Reported measurements

| formula | density [g/cm³], experimental |
|---|---|
| MoS2 (P63/mmc, 2H1, calculated from cell data) | 4.998 |
| Dy2(SO4)3(H2O)8 (monoclinic) | 3.11 |
| YbSi | 8.169 |
| K2S5O6(H2O)1.5 (Pbcn, orthorhombic) | 2.112 |
| KAl2(AlSi3O10)(OH)2 (C2/m, muscovite-1M, calculated from X-ray cell) | 2.805 |
| Sn (β (tetragonal)) | 7.29 |
| ZrOS (P213, cubic) | 4.87 |
| Pb2(UO2)3(PO4)2(OH)4(H2O)5 (P21/m, dumontite) | 5.65 |
| K2Mg(SO4)2(H2O)4 (C2/m, leonite, 293 K) | 2.2 |
| Ni0.9495Mo0.0505 (293 K) | 9.08 |
| CaS (Fm-3m, oldhamite, calculated from X-ray cell) | 2.59 |
| Cu (wrought, 298 K) | 8.9 |